Values from experiment

formula	transverse speed of sound (lab-measured) [km/s]
AlPO4 (α-quartz type, Hill average from single-crystal constants, 298 K)	3.55
MgSiO3 (Pnma, perovskite, 298 K)	6.53
Na0.7WO3 (cubic, Hill average of single-crystal elastic constants, 436 K)	3.895
Zr	2.39
RbCl (Fm-3m, rock salt, Hill average of single-crystal elastic constants, 300 K)	1.653
H2O (ice, 257 K)	1.92